Values from experiment

compound	elastic constant C11 (measured) [GPa]
Ge (300 K)	128.5
CaF2 (fluorspar, 298 K)	164.4
ZrO2 (cubic, Y2O3-stabilised, 4-20 wt% Y2O3)	410
LaF3 (trigonal, 298 K)	180